Experimental results

WC (simple hexagonal, 50 gf load) by measurement -> microindentation hardness 1780 kgf/mm²
ZrS2 by measurement -> microindentation hardness 95 kgf/mm²
Mn (film, electrodeposited, glycerol addition agent) by measurement -> microindentation hardness 535 kgf/mm²
CrN (Fm-3m, NaCl type) by measurement -> microindentation hardness 1090 kgf/mm²